Researchers measured SnO2 (film, O 1s, F-doped SnO2 (FTO), approximate, for O) and found that its core-level binding energy is 530.5 eV.
Researchers measured PbZrO3 (film, Zr 3d5/2 (lower-energy peak of doublet), film not fully crystallised, for Zr) and found that its core-level binding energy is 182 eV.